{"formula": "MgB2 (polycrystal, precursor powder ball-milled 80 h, low-purity boron, minor MgO and strained lattice)", "source": "measured", "superconducting temperature [K]": 33.8}
{"formula": "La1.8Sr0.2CuO4 (oxygen content 4-delta)", "source": "measured", "superconducting temperature [K]": 35}
{"formula": "B4Rh4Th (P42/nmc, tP18 (B4CeCo4 type))", "source": "measured", "superconducting temperature [K]": 4.3}
{"formula": "Ge0.1Si0.9V3 (Pm-3n, A15)", "source": "measured", "superconducting temperature [K]": 14}